Experiments find that CaZrSiO5 has a melting point of 1587 °C.

Experiments find that ZrGe (incongruent, peritectic; tentative formula) has a melting point of 2240 °C.

Experiment gives AgCl a melting point of 452 °C.

Experiments find that S has a melting point of 116 °C.